Values from experiment

When CdS (P63mc, wurtzite, in the basal plane, 290 K) is measured, the static permittivity is 8.4.
When Ba3Mg0.85Ta1.7Sn0.45O9 (ceramic, microwave frequency) is measured, the static permittivity is 24.
When KTiOAsO4 (orthorhombic, unclamped, along c) is measured, the static permittivity is 18.
Researchers measured CdF2 (at 100 kHz to 10 MHz, 300 K) and found that its static permittivity is 8.3.
Researchers measured (Mg0.95Zn0.05)2TiO4 (Fd-3m, ceramic, spinel, at microwave frequency) and found that its static permittivity is 15.
When Li2.12Mg3ZrO6 (ceramic, microwave frequency) is measured, the static permittivity is 13.
When Ca2.7Ba0.3ZnNb2O9 (ceramic, microwave frequency) is measured, the static permittivity is 36.
When GdTiTaO6 (ceramic, aeschynite, at microwave frequency) is measured, the static permittivity is 38.
When SbI3 (R-3, at 375 MHz) is measured, the static permittivity is 9.1.
When AlAs (F-43m, zincblende, low frequency) is measured, the static permittivity is 10.
When Ca0.64La0.36Ti0.64Ga0.36O3 (perovskite, microwave frequency) is measured, the static permittivity is 46.
Researchers measured CsNO3 (at 500 kHz, along c, 298 K) and found that its static permittivity is 8.3.
Researchers measured PbMg0.2367Nb0.4733Ti0.29O3 (ceramic, Mn-doped) and found that its static permittivity is 1460.
When ZnO (bulk, along c) is measured, the static permittivity is 11.
Researchers measured Ge (473 K) and found that its static permittivity is 18.
Researchers measured Ca2YbNbO6 (ceramic, at 8.4 GHz) and found that its static permittivity is 27.